Values from experiment

By experiment, one obtains for Fe2O3 (R-3c, α, upper limit of canted weakly ferromagnetic phase; spins reorient at 250 K) a Néel temperature of 950 K.

By experiment, one obtains for TbOs2Si2 a Néel temperature of 41 K.

By experiment, one obtains for CeCoGe a Néel temperature of 5 K.

Measurements on NH4FeF4 yield a Néel temperature of 135 K.

Measurements on MnZn3 (α) yield a Néel temperature of 155 K.

Measurements on YFe0.9Al0.1O3 yield a Néel temperature of 602 K.

Measurements on UO2 (Fm-3m, fluorite) yield a Néel temperature of 31 K.

By experiment, one obtains for YBa2(Cu0.91Fe0.09)3O6.1 (Cu(2) site order, quenched) a Néel temperature of 415 K.